Reported measurements

Measurements on CaSO4 yield a heat of fusion of 28.03 kJ/mol.